Values from experiment

- Pb (commercial purity): resistivity (measured) 21 μΩ cm
- Pu (polycrystal, α, residual resistivity subtracted, 295 K): resistivity (measured) 143 μΩ cm
- Ag0.497Pd0.503 (300 K): resistivity (measured) 32 μΩ cm
- Pt0.664Rh0.239Ru0.097 (273 K): resistivity (measured) 31 μΩ cm
- MnTa3S6 (layered crystal, 298 K): resistivity (measured) 130 μΩ cm
- VN (fcc): resistivity (measured) 86 μΩ cm
- Cu (99.95% Cu, 293 K): resistivity (measured) 1.7 μΩ cm
- Fe72Co8B15Si5 (amorphous): resistivity (measured) 130 μΩ cm
- Os (conductivity, 293 K): resistivity (measured) 9.5 μΩ cm
- Ag (291 K): resistivity (measured) 1.6 μΩ cm
- Ca (273 K): resistivity (measured) 3.6 μΩ cm
- Ta: resistivity (measured) 12 μΩ cm